Laboratory data

compound, source, volume thermal expansion coefficient [10⁻⁶/K]
Na (194.4 K), measured, 200
"CdF2 (mean over range, 293 to 423 K)", measured, 80
"Mg2SiO4 (olivine, 298 K)", measured, 26.5
Ag (572.5 K), measured, 64
Al2O3 (1073 K), measured, 27
"K (Im-3m, bcc, 273 to 323 K)", measured, 250
NaI (303 to 348 K), measured, 145
"RbH2PO4 (KDP type, mean over the temperature range investigated)", measured, 107.6
"Mg2SiO4 (Pnma, forsterite, at about the Debye temperature)", measured, 31
"Fe2O3 (R-3c, hematite, 298 K)", measured, 29.53
CrO3 (90 to 195 K), measured, 170
"Na0.05Ca0.95Al1.95Si2.05O8 (plagioclase, 293 K)", measured, 12
"SiO2 (β quartz, 1073 K)", measured, -3
"K0.883Na0.093Ca0.024Al1.024Si2.976O8 (adularia, 293 K)", measured, 14
Cu, measured, 49
"MnTe (P63/mmc, α, NiAs type, peak value near Néel temperature, 300 K)", measured, 138